compound, source, unit cell
"Ag3AsO4 (H2_1 type, 380 K)", experimental, a = 6.142 Å
"Ag2HgSnSe4 (orthorhombic, small-cell end of homogeneity region, slightly off stoichiometry)", experimental, "a = 8.48 Å, b = 7.323 Å, c = 6.996 Å"
"U (P42/mnm, β (tetragonal), high-temperature phase, above 668 C)", experimental, "a = 10.759 Å, c = 5.656 Å"
BaHgGeSe4 (orthorhombic), experimental, "a = 11.255 Å, b = 11.033 Å, c = 6.685 Å"